Reported measurements

[experimental] EuBa2Cu3O7 (ceramic, orthorhombic, oxygen-deficient (O7-x), bulk, from log σT, for O): activation energy of ionic conduction = 0.93 eV
[experimental] (ZrO2)0.92(Y2O3)0.08 (ceramic, cubic, prepared from zircon sand, silica impurity, grain-boundary contribution, for O, 573 to 973 K): activation energy of ionic conduction = 1.002 eV
[experimental] LiI(H2O)3 (polycrystal, for Li, 293 to 333 K): activation energy of ionic conduction = 1.07 eV
[experimental] La9.33Si6O26 (ceramic, apatite, total conductivity (grain plus grain boundary), low-density sintered, for O): activation energy of ionic conduction = 0.734 eV
[experimental] Na2SiS3 (amorphous, melt-quenched glass, for Na): activation energy of ionic conduction = 0.43 eV
[experimental] Bi2W0.95Nb0.05O5.975 (extrinsic, low-temperature region, approximate, for O): activation energy of ionic conduction = 0.8 eV
[experimental] RbCl (intrinsic, high-temperature region, for Rb): activation energy of ionic conduction = 2.12 eV
[experimental] Al10.34Mg0.66O17(H(H2O)2)1.66 (β''-alumina, for H): activation energy of ionic conduction = 0.17 eV
[experimental] LiBr (polycrystal, 303 to 573 K): activation energy of ionic conduction = 0.56 eV
[experimental] KBr (cation contribution, for K, 573 to 973 K): activation energy of ionic conduction = 1.91 eV
[experimental] Cu2HgI4 (polycrystal, β, extrinsic, pressed pellet, for Cu): activation energy of ionic conduction = 0.28 eV
[experimental] La0.93Ca0.07F2.93 (ceramic, LaF3 type solid solution, for F, 424 to 654 K): activation energy of ionic conduction = 0.41 eV